composition, source, microindentation hardness [GPa]
CuInTe2, lab-measured, 1.864